Task: give the experimental result for GeNb3 (Pm-3n, A15).
Answer: unit cell a = 5.174 Å

Q: What unit cell has been measured for CaMg2Sb2 (P-3m1, Al2CaSi2 type)?
A: a = 4.66 Å, c = 7.58 Å.

Task: give the experimental result for HoFe11TiC (I4/mmm, ThMn12 type).
Answer: unit cell a = 8.55 Å

Q: What unit cell has been measured for MnSe (Fm-3m, alpha, NaCl type)?
A: a = 5.463 Å.

Q: What unit cell has been measured for Ba0.6K0.4BiO3 (Pm-3m, polycrystal, cubic perovskite)?
A: a = 4.285 Å.

Q: What unit cell has been measured for WO2 (monoclinic)?
A: b = 4.899 Å.

Q: What unit cell has been measured for PrAu0.5Ga3.5 (I4/mmm, Al4Ba type)?
A: a = 4.337 Å, c = 10.376 Å.

Q: What unit cell has been measured for Ba0.995Ce0.005Ti0.99875O3 (P4mm, ceramic, tetragonal perovskite, conventionally sintered 1300 °C, 298 K)?
A: a = 3.994 Å, c = 4.025 Å.

Task: give the experimental result for Ta4C3 (R-3m, laitakarite type).
Answer: unit cell a = 3.116 Å, c = 30 Å

Task: give the experimental result for InN (P63mc, wurtzite, 300 K).
Answer: unit cell a = 3.533 Å, c = 5.693 Å

Task: give the experimental result for BaCdSb2 (I4/mmm, SrZnBi2 type).
Answer: unit cell a = 4.558 Å, c = 24.16 Å

Q: What unit cell has been measured for NiMn3N (Pm-3m, cubic antiperovskite)?
A: a = 3.886 Å.

Task: give the experimental result for Ti7S12 (R-3m, 12R).
Answer: unit cell a = 3.42 Å

Q: What unit cell has been measured for SiO2 (α-cristobalite, 298 K)?
A: a = 4.97 Å, c = 6.93 Å.

Q: What unit cell has been measured for Cu2SiS3 (orthorhombic, high-temperature modification)?
A: b = 6.416 Å.

Q: What unit cell has been measured for YbGaFeO4 (R-3m, (1,1)-type)?
A: a = 3.447 Å, c = 25.18 Å.

Q: What unit cell has been measured for VBr3(H2O)6?
A: a = 6.408 Å, b = 6.55 Å, c = 12.3 Å.

Task: give the experimental result for (NH4)2PdCl6 (Fm-3m, K2PtCl6 type).
Answer: unit cell a = 9.84 Å

Q: What unit cell has been measured for CuBr (γ, 298 K)?
A: a = 5.69 Å.

Task: give the experimental result for SiC (P63mc, 4H).
Answer: unit cell a = 3.1 Å

Q: What unit cell has been measured for MoNi4 (tI10)?
A: a = 5.72 Å.

Task: give the experimental result for CoSb (P63/mmc, NiAs type (B8)).
Answer: unit cell a = 3.88 Å, c = 5.19 Å

Task: give the experimental result for Zr0.8318Yb0.1682O1.9159 (Fm-3m, fluorite).
Answer: unit cell a = 5.132 Å

Task: give the experimental result for Pd72Se14Zn14 (P4/mmm, powder, AsPd5Tl type).
Answer: unit cell a = 3.952 Å, c = 6.914 Å